formula, source, monoclinic angle β [°]
KIn2F7, measured, 90.71
Ni3.39Sn4, measured, 104.06
N2H5ClO4, measured, 113.09
Pt(NH3)2Cl4 (cis), measured, 105.05
Pb4SO4(CO3)2(OH)2 (leadhillite), measured, 90.5
Lu2O2SO4 (powder), measured, 107.51
La12Pd93.09B31.75, measured, 102.18
"ZrSe3 (ZrSe3 type, variant A)", measured, 97.48